Experiments find that PbFCl (P4/nmm, matlockite, 299 K) has a unit cell of a = 4.106 Å, c = 7.23 Å.
Experiment gives Li4.5Nd3Te0.5Sb1.5O12 (Ia-3d, polycrystal, garnet) a unit cell of a = 12.625 Å.
Experiments find that TcOF4 (P63/m, trimeric form) has a unit cell of a = 9 Å, c = 7.92 Å.
Experiment gives GdSi1.4 (P6/mmm, AlB2 type, Si-deficient, nominal z about 0.6) a unit cell of a = 3.853 Å, c = 4.147 Å.
Experiment gives RuAsTe (arsenopyrite type, 298 K) a unit cell of a = 6.36 Å.
Experiment gives KFe3(SO4)2(OH)6 (jarosite, synthetic) a unit cell of c = 17.13 Å.
Experiment gives TlVF4 (orthorhombic, 298 K) a unit cell of a = 5.353 Å, b = 5.305 Å, c = 12.88 Å.
Experiment gives MgAlBO4 (sinhalite) a unit cell of a = 4.328 Å, b = 9.878 Å, c = 5.675 Å.